{"formula": "CdTe (acceptor, Te site, for As)", "source": "measured", "defect level above the valence band [eV]": 0.1}
{"formula": "Si (ion-implanted at Si-SiO2 interface, for Fe)", "source": "measured", "defect level above the valence band [eV]": 0.4}
{"formula": "CdSe (acceptor, first of two levels, for Cd vacancy)", "source": "measured", "defect level above the valence band [eV]": 0.6}
{"formula": "GaN (P63mc, wurtzite, acceptor, Ga site, for Cd)", "source": "measured", "defect level above the valence band [eV]": 0.56}
{"formula": "Ge (acceptor, substitutional, for B)", "source": "measured", "defect level above the valence band [eV]": 0.0104}
{"formula": "GaAs (acceptor, shallow, for Be)", "source": "measured", "defect level above the valence band [eV]": 0.028}
{"formula": "Si (donor, V0 to V+, for vacancy)", "source": "measured", "defect level above the valence band [eV]": 0.05}
{"formula": "GaAs (acceptor, for Mn)", "source": "measured", "defect level above the valence band [eV]": 0.1}
{"formula": "Si (for Pt)", "source": "measured", "defect level above the valence band [eV]": 0.32}
{"formula": "ZnS (for A-centre)", "source": "measured", "defect level above the valence band [eV]": 0.95}
{"formula": "GaP (acceptor, radiative Cu level, approximate, for Cu)", "source": "measured", "defect level above the valence band [eV]": 0.5}
{"formula": "ZnO (deep acceptor, (0/-1) transition, N on O site, for N)", "source": "measured", "defect level above the valence band [eV]": 1.6}
{"formula": "Si (acceptor, for B)", "source": "measured", "defect level above the valence band [eV]": 0.0439}
{"formula": "GaAs (acceptor, for Cd)", "source": "measured", "defect level above the valence band [eV]": 0.035}
{"formula": "Ge (acceptor, third of three levels, for Pt)", "source": "measured", "defect level above the valence band [eV]": 0.67}
{"formula": "GaAs (acceptor, second of two levels, for Fe)", "source": "measured", "defect level above the valence band [eV]": 0.52}
{"formula": "InAs (acceptor, for Sn)", "source": "measured", "defect level above the valence band [eV]": 0.01}
{"formula": "GaN (acceptor, approximate, from broad emission band assuming conduction band to acceptor recombination, for Be, 2 K)", "source": "measured", "defect level above the valence band [eV]": 1.1}
{"formula": "Ag2In2GeS6 (acceptor, from extrinsic photoconductivity maximum, for cation vacancy)", "source": "measured", "defect level above the valence band [eV]": 0.65}
{"formula": "Si (hole trap H1, p-type, Nb implanted, for Nb)", "source": "measured", "defect level above the valence band [eV]": 0.21}
{"formula": "GaN (C on N site, green luminescence band (2.4 eV), for C)", "source": "measured", "defect level above the valence band [eV]": 0.54}
{"formula": "Si (for interstitial carbon)", "source": "measured", "defect level above the valence band [eV]": 0.29}
{"formula": "Si (acceptor, substitutional, implanted in n-Si, annealed 500 C, for B)", "source": "measured", "defect level above the valence band [eV]": 0.055}
{"formula": "Si (for Co)", "source": "measured", "defect level above the valence band [eV]": 0.4}